{"formula": "KAl2(Si3Al)O10(OH)2 (muscovite)", "source": "measured", "Poisson's ratio": 0.252}
{"formula": "Si", "source": "measured", "Poisson's ratio": 0.278}
{"formula": "Ti", "source": "measured", "Poisson's ratio": 0.34}
{"formula": "SiC (ceramic, supplier data, ball of density 3.10 g/cm3)", "source": "measured", "Poisson's ratio": 0.2}
{"formula": "Mn (polycrystal, derived from measured elastic moduli)", "source": "measured", "Poisson's ratio": 0.24}
{"formula": "SiO2 (alpha-quartz, isotropic average from single crystal, 298 K)", "source": "measured", "Poisson's ratio": 0.077}
{"formula": "Mo (fiber)", "source": "measured", "Poisson's ratio": 0.293}
{"formula": "Er", "source": "measured", "Poisson's ratio": 0.238}
{"formula": "SiC (ceramic, sintered plate, average of nine points)", "source": "measured", "Poisson's ratio": 0.16}
{"formula": "Al2O3 (reinforcement particles)", "source": "measured", "Poisson's ratio": 0.25}
{"formula": "Zn (polycrystal)", "source": "measured", "Poisson's ratio": 0.26}
{"formula": "W (polycrystal, 298 K)", "source": "measured", "Poisson's ratio": 0.3}
{"formula": "C (Fd-3m, diamond)", "source": "measured", "Poisson's ratio": 0.069}
{"formula": "Ag (polycrystal, hard-drawn wire, from E/2n - 1 assuming isotropy)", "source": "measured", "Poisson's ratio": 0.381}
{"formula": "H2O (ice)", "source": "measured", "Poisson's ratio": 0.36}
{"formula": "Cr (Im-3m, A2 (bcc), 323 K)", "source": "measured", "Poisson's ratio": 0.245}
{"formula": "Ni (single crystal or bulk)", "source": "measured", "Poisson's ratio": 0.31}
{"formula": "Si3N4 (film, approximate, LPCVD film)", "source": "measured", "Poisson's ratio": 0.27}
{"formula": "Au (polycrystal, wrought, annealed, 99.99% pure)", "source": "measured", "Poisson's ratio": 0.42}
{"formula": "Ca (Fm-3m, fcc (A1), 348 K)", "source": "measured", "Poisson's ratio": 0.305}
{"formula": "SnO2 (P42/mnm, rutile, Hill average from single-crystal constants, 298 K)", "source": "measured", "Poisson's ratio": 0.294}
{"formula": "Si ((100) face, in the (100) plane, along [110])", "source": "measured", "Poisson's ratio": 0.063}
{"formula": "SnSe (α)", "source": "measured", "Poisson's ratio": 0.22}
{"formula": "Ho (298 K)", "source": "measured", "Poisson's ratio": 0.231}
{"formula": "MgO (periclase)", "source": "measured", "Poisson's ratio": 0.18}
{"formula": "SiC (polycrystal, β, cubic, chemical vapor deposited)", "source": "measured", "Poisson's ratio": 0.16}
{"formula": "MgAl2O4 (spinel, isotropic mean value for mineral)", "source": "measured", "Poisson's ratio": 0.26}
{"formula": "Ti", "source": "measured", "Poisson's ratio": 0.33}
{"formula": "Ni (commercially pure, cold drawn)", "source": "measured", "Poisson's ratio": 0.3}
{"formula": "Mg3Al2(SiO4)3 (pyrope, 298 K)", "source": "measured", "Poisson's ratio": 0.27}
{"formula": "Al70Pd24Mn6 (icosahedral quasicrystal, 298 K)", "source": "measured", "Poisson's ratio": 0.254}
{"formula": "BaSO4 (barite, isotropic polycrystalline average)", "source": "measured", "Poisson's ratio": 0.31}